In the laboratory, DyBa2Cu3O7 (for Dy) shows an effective paramagnetic moment of 10.2 μB.

In the laboratory, CrBr3 (Curie-Weiss fit above about 100 K, for Cr) shows an effective paramagnetic moment of 3.94 μB.

In the laboratory, CuCl2(H2O)2 (for Cu) shows an effective paramagnetic moment of 1.9 μB.

In the laboratory, CrO2 (from susceptibility above Curie point, for Cr) shows an effective paramagnetic moment of 2.4 μB.